Values from experiment

| compound | core-level binding energy [eV], lab-measured |
|---|---|
| GaN (film, Ga 3d, Ga-N component, n-type, for Ga) | 19.3 |
| DyMn0.5Fe0.5O3 (Pnma, powder, orthorhombic perovskite, 2p1/2, C 1s at 284.6 eV, for Fe) | 724.3 |
| Cu2ZnSnS4 (2p3/2, for S) | 161.71 |
| Ho (4p3/2, for Ho) | 306 |
| Sm (4s, for Sm) | 347 |
| Ca (2p3/2, for Ca) | 346.7 |
| Pt0.2Au0.8 (4f5/2, for Au) | 87.7 |
| ZrO2 (film, 1s, surface oxide on Zr-C coating with 21 at.% C, for O, 298 K) | 530.5 |
| MnP (Pnma, MnP type, 2p3/2, for P) | 129.3 |
| MoO3 (3d5/2, for Mo) | 232.3 |
| ReO2 (4f7/2, referenced to C 1s = 284.6 eV, for Re) | 42.5 |
| CuO (O 1s, relative to Fermi level, for O) | 529.6 |